Ba0.7Sr0.3TiO3 (film, at 600 nm, sputtered on SiO2/Si, annealed at 650 C) by measurement -> refractive index 2.1
Al (at 632.8 nm) by measurement -> refractive index 1.5
KAlSi3O8 (at 589 nm, orthoclase, least principal value) by measurement -> refractive index 1.5
Ca5(PO4)3OH (at 589 nm, hydroxylapatite, along c) by measurement -> refractive index 1.6